Experimental results

CrSb (hexagonal) by measurement -> Néel temperature 725 K
Fe1.5SiO4 (laihunite, approximate; ordering of ferric M2 sheets, M1 iron orders lower) by measurement -> Néel temperature 160 K
MnS (fcc Mn sublattice) by measurement -> Néel temperature 160 K
CeB6 (Pm-3m, CaB6 type, zero field, transition from antiferroquadrupolar phase II to phase III) by measurement -> Néel temperature 2.2 K